Reported measurements

When LaMnO3 (orthorhombic perovskite, for Mn) is measured, the ordered moment is 3.9 μB.

When La0.5Ca0.5MnO3 (Pnma, devitrified CE-type antiferromagnetic phase, same for Mn3+ and Mn4+, cooled in 7 T, warmed in 3 T, for Mn, 100 K) is measured, the ordered moment is 2.02 μB.

When YBa2Cu3O6.35 (Cu2+ in CuO2 layers, for Cu) is measured, the ordered moment is 0.4 μB.

Researchers measured CeFeAsO (for Fe) and found that its ordered moment is 0.8 μB.

Researchers measured Na2NiFeF7 (for Fe, 55 K) and found that its ordered moment is 4.34 μB.

When LaCuO2.5 (very low temperature, for Cu) is measured, the ordered moment is 0.5 μB.

Researchers measured DyMn2Ge2 (below 34 K, collinear low-temperature phase, for Dy, along c) and found that its ordered moment is 10 μB.

Researchers measured Y2Fe14B (P42/mnm, 16k1 site, for Fe, 4.2 K) and found that its ordered moment is 2.4 μB.

Researchers measured MnPd (for Mn) and found that its ordered moment is 4.4 μB.

Researchers measured Pr2Fe14B (16k2 site, for Fe, 77 K) and found that its ordered moment is 2.5 μB.

When YBa2Cu3O6 (tetragonal, Cu(2) site in CuO2 planes, crystal with Néel temperature 415 K, for Cu) is measured, the ordered moment is 0.64 μB.

Researchers measured ErFe2Ni (powder, Er 3a site, 7 deg from c, for Er, 77 K) and found that its ordered moment is 8.03 μB.

When Ba5Co5FO13 (10H, tetrahedral Co4+ site, moments perpendicular to c, for Co) is measured, the ordered moment is 2.5 μB.

When MnSi (P213, B20, for Mn, 1.4 K) is measured, the ordered moment is 0.4 μB.

Researchers measured Ni3Fe (ordered alloy, for Fe) and found that its ordered moment is 2.8 μB.

Researchers measured Fe (Fm-3m, fcc, metastable fcc phase, for Fe) and found that its ordered moment is 0.7 μB.